formula	unit cell (measured)
TlYbSe2 (monoclinic)	a = 7.2 Å, b = 16.21 Å, c = 4.19 Å
Al2SiO5 (kyanite)	a = 7.1 Å, c = 5.6 Å
Pb3Tb(PO4)3 (I-43d, powder, eulytite)	a = 10.293 Å
ZnWO4	a = 4.692 Å, b = 5.72 Å, c = 4.927 Å
Fe	a = 2.86 Å
Cu2Ba3Sn2S8 (cubic)	a = 14.53 Å
Fe0.5Ni0.5As3 (Im-3, skutterudite)	a = 8.256 Å
Li0.5Al2.5O4 (ordered low-temperature primitive cubic)	a = 7.908 Å
PbSO4 (orthorhombic)	a = 6.93 Å, b = 8.45 Å, c = 5.38 Å
Ag3AsO4 (H2_1 type, 90 K)	a = 6.132 Å
(NH4)4Mn9B2(OH)2(HPO4)4(PO4)6 (monoclinic, 173 K)	a = 32.603 Å, b = 10.617 Å, c = 10.718 Å
AgNO2 (orthorhombic)	a = 3.505 Å, b = 6.14 Å, c = 5.16 Å
Hg0.5Pb0.5Ba2Ca2Cu3O8 (tetragonal)	a = 3.84 Å, c = 15.822 Å
Ni(OH)1.5Cl0.5 (CdI2 type)	a = 3.19 Å
Fe3Mo3C (Fd-3m, E9_3)	a = 11.1 Å
Fe (α, bcc, 1184 K)	a = 2.9 Å
Ca10(PO4)6(OH)2 (P63/m, powder, hydroxyapatite, calcined at 1300 C)	a = 9.425 Å, c = 6.887 Å
ZnSc2S4 (Fd-3m, spinel)	a = 10.483 Å
NaLa(SeO3)2	a = 6.696 Å, b = 6.761 Å, c = 13.199 Å
La0.5Nd0.5Ni3.55Co0.75Mn0.4Al0.3	a = 5.032 Å, c = 4.026 Å
ZrO2 (Fm-3m, fluorite, 298 K)	a = 5.09 Å
NdInAu2 (Fm-3m, Heusler type, cubic cell doubled relative to CsCl cell, 298 K)	a = 7.03 Å
(NH4Cl)0.844(MnCl2(H2O)2)0.156 (tetragonal, doubled superstructure cell)	a = 15.295 Å, c = 16.07 Å
RbMnF3 (perovskite)	a = 4.25 Å
KMg3AlSi3O10(OH)2 (phlogopite, 1M mica)	a = 5.326 Å, b = 9.21 Å, c = 10.311 Å
NaCl (synthetic, melt-grown)	a = 5.639 Å
ScO(OH) (orthorhombic, InO(OH) type)	a = 5.15 Å, b = 4.6 Å, c = 3.197 Å
Cd2V2O7	a = 7.077 Å, b = 8.996 Å, c = 4.976 Å
YBa2Cu2.7Ga0.3O6.97 (tetragonal 1-2-3)	a = 3.861 Å, c = 11.696 Å
NaAlSi5O12(H2O)3 (mordenite)	a = 18.13 Å, b = 20.49 Å, c = 7.52 Å
Sc2Co (I4/mcm, CuAl2 type)	a = 6.374 Å, c = 5.616 Å
Ca2MnAlO5 (brownmillerite)	a = 5.231 Å, b = 14.953 Å, c = 5.463 Å